formula	monoclinic angle β (measured) [°]
CaLa0.5Y0.5MnTiO6 (distorted perovskite, pseudocell referred to perovskite subcell, a = c, 298 K)	90
(Co(NH3)6)2P4O13(H2O)5	112
FeCl2(H2O)2	98
CuAs2 (paxite)	100
Ag3Bi7S12 (benjaminite)	103
Se2S6 (gamma-sulfur type, monoclinic, approximate composition, prepared from S:Se = 6:2)	124
CaAl2Si7O18(H2O)6 (heulandite)	116
LiV3O8 (powder)	107
H2O (ice V, quenched, metastable at 1 atm, 98 K)	109
Ba5Si8O21 (monoclinic)	98
RuAsTe (arsenopyrite type, 298 K)	114
Li4ZrO4 (monoclinic)	100
Dy3F(Si3O10) (fluorthalenite type)	97
FeH2P3O10(H2O) (C2/c setting)	112
CaTiSiO5 (titanite)	120
CaMn(SiO3)2 (johannsenite (diopside type), 298 K)	105